| compound | density [g/cm³], measured |
|---|---|
| SO3 (P21/c, asbestos-like form) | 2.42 |
| Au (gold, 298 K) | 19.283 |